Experimental results

Zr (P63/mmc, hcp, 298 K) was studied experimentally, and its elastic constant C44 equals 32 GPa.
Al (extrapolated to 0 K, 0 K) was studied experimentally, and its elastic constant C44 equals 31 GPa.
Au (adiabatic, 298 K) was studied experimentally, and its elastic constant C44 equals 41.5 GPa.
As measured, CoO (298 K) is found to have an elastic constant C44 of 82.3 GPa.